Measured properties

Q: What unit cell has been measured for FeSi (fersilicite)?
A: a = 4.48 Å.

Task: give the experimental result for Cs2RbPrF7 (cubic, (NH4)3ZrF7 type).
Answer: unit cell a = 9.783 Å

Q: What unit cell has been measured for Cu3AsS4 (luzonite)?
A: a = 5.332 Å.

Q: What unit cell has been measured for Ag7GeS5I (F-43m, 173 K)?
A: a = 10.712 Å.

Task: give the experimental result for H2 (Fm-3m, fcc, solidified gas).
Answer: unit cell a = 5.338 Å

Task: give the experimental result for Ni9BiTeS8 (P4/mmm, tellurohauchecornite).
Answer: unit cell a = 14.64 Å, c = 10.87 Å

Q: What unit cell has been measured for EuBO3 (L-EuBO3 (triclinic, vaterite-related))?
A: a = 6.468 Å, b = 6.477 Å, c = 6.22 Å.

Q: What unit cell has been measured for Cs2SnI6 (Fm-3m, powder, cubic, 298 K)?
A: a = 11.628 Å.

Q: What unit cell has been measured for C0.5Cu0.5Ba2Ca2Cu3O8 (polycrystal, tetragonal, approximate, subcell without doubled superstructure)?
A: a = 3.86 Å, c = 14.75 Å.

Q: What unit cell has been measured for Pd5Sb3 (P63/mmc, γ, filled NiAs type, 933 K)?
A: a = 4.45 Å.

Q: What unit cell has been measured for Na2MnFeF7 (P3121, trigonal weberite type, 298 K)?
A: a = 7.488 Å, c = 18.257 Å.

Q: What unit cell has been measured for InSb (F-43m, zincblende)?
A: a = 6.478 Å.

Q: What unit cell has been measured for LiB(OH)4(H2O)6?
A: a = 6.555 Å, c = 6.177 Å.

Q: What unit cell has been measured for CdO2 (cubic)?
A: a = 5.313 Å.

Task: give the experimental result for ZrB2 (P6/mmm, C32 (AlB2 type)).
Answer: unit cell a = 3.169 Å, c = 3.531 Å

Q: What unit cell has been measured for Ti (Im-3m, β, bcc, high-temperature phase)?
A: a = 3.307 Å.

Q: What unit cell has been measured for KFe2(PO4)2?
A: a = 9.127 Å, b = 10.032 Å, c = 7.846 Å.

Task: give the experimental result for Ca(Tb0.5Ta0.5)O3 (monoclinic).
Answer: unit cell a = 4.03 Å, b = 4.03 Å, c = 4.03 Å

Task: give the experimental result for PdPb2 (I4/mcm, CuAl2 type).
Answer: unit cell a = 6.849 Å, c = 5.833 Å

Task: give the experimental result for Fe2(CuO)4(BO3)2 (ludwigite type).
Answer: unit cell a = 9.397 Å, b = 12.02 Å, c = 3.13 Å

Task: give the experimental result for Mg1.93Mn1.07BO5 (ludwigite).
Answer: unit cell a = 9.202 Å, b = 12.532 Å, c = 2.993 Å

Q: What unit cell has been measured for GdBa2Cu3O7 (orthorhombic 123)?
A: c = 11.732 Å.

Q: What unit cell has been measured for CuPbAsS3 (seligmannite)?
A: a = 8.081 Å.

Task: give the experimental result for BiMnO3 (ceramic, monoclinic perovskite).
Answer: unit cell a = 9.532 Å, b = 5.605 Å, c = 9.849 Å

Q: What unit cell has been measured for MnP (B31)?
A: a = 5.91 Å, b = 5.27 Å, c = 3.17 Å.

Task: give the experimental result for U3Co7B2 (P63/mmc, Dy3Ni7B2 type).
Answer: unit cell a = 4.98 Å, c = 13.947 Å

Task: give the experimental result for NaNbO3 (powder, R orthorhombic, Pmmn, 693 K).
Answer: unit cell a = 7.844 Å, b = 7.846 Å, c = 7.857 Å

Q: What unit cell has been measured for Ca2MnAlO5 (brownmillerite, I2mb setting)?
A: a = 5.23 Å, b = 14.953 Å, c = 5.463 Å.

Task: give the experimental result for Ba0.5K0.5BiO3 (Pm-3m, cubic perovskite).
Answer: unit cell a = 4.27 Å

Q: What unit cell has been measured for LaC2 (tetragonal, face-centred cell)?
A: a = 5.551 Å, c = 6.543 Å.

Q: What unit cell has been measured for Lu6Fe23 (Fm-3m, Th6Mn23 type)?
A: a = 11.95 Å.

Task: give the experimental result for Sb2S3 (orthorhombic).
Answer: unit cell a = 11.223 Å, b = 11.303 Å, c = 3.838 Å